CdAs2 (I4122, tetragonal) | lab-measured | density 5.64 g/cm³
BrCN | lab-measured | density 2.005 g/cm³
RbCl (298 K) | lab-measured | density 2.82 g/cm³
BaNa2Al4Si4O16 (banalsite, natural mineral, near-ideal composition) | lab-measured | density 3.065 g/cm³
Er (P63/mmc, hcp, 293 K) | lab-measured | density 9.05 g/cm³
H2O (P63/mmc, ice Ih, 213.15 K) | lab-measured | density 0.9252 g/cm³
Ca7(SiO4)3F1.4(OH)0.6 (Pnma, fluorchegemite, calculated from X-ray cell) | lab-measured | density 2.91 g/cm³
Hg(CNO)2 | lab-measured | density 4.42 g/cm³
CoCO3 (288 to 298 K) | lab-measured | density 4.13 g/cm³
Mg (polycrystal, extruded, >99.9% purity) | lab-measured | density 1.738 g/cm³
Pr3Ge2S8I (monoclinic, calculated from X-ray cell) | lab-measured | density 4.644 g/cm³
NaBeSi3O7(OH) (eudidymite) | lab-measured | density 2.55 g/cm³
Cu0.706Zn0.294 (70Cu-30Zn brass by weight, 298 K) | lab-measured | density 8.53 g/cm³
NH4Al(SO4)2(H2O)12 (cubic (ammonia alum)) | lab-measured | density 1.645 g/cm³
V6Si5 (Immm, Ti6Ge5 type) | lab-measured | density 5.09 g/cm³
CoF3 | lab-measured | density 3.9 g/cm³
HfSiO4 (hafnon) | lab-measured | density 6.97 g/cm³
HgNH2Cl (Pmm2, powder) | lab-measured | density 5.7 g/cm³
Ca(OH)2 (given as specific gravity) | lab-measured | density 2.2 g/cm³
Al8FeMg3Si6 (P-62m, π, hexagonal) | lab-measured | density 2.82 g/cm³
Ag2S (argentite (acanthite), specific gravity) | lab-measured | density 7.1 g/cm³
H3PO4(MoO3)12 (anhydrous) | lab-measured | density 3.15 g/cm³
Pa (A26) | lab-measured | density 15.37 g/cm³
CsAl(H2AsO4)2(HAsO4) (monoclinic, calculated from X-ray cell) | lab-measured | density 3.756 g/cm³